Laboratory data

[experimental] ZrC0.957 (Fm-3m, NaCl type, 296 to 975 K): linear thermal expansion coefficient = 6.86 10⁻⁶/K
[experimental] Ta (273 to 373 K): linear thermal expansion coefficient = 6.55 10⁻⁶/K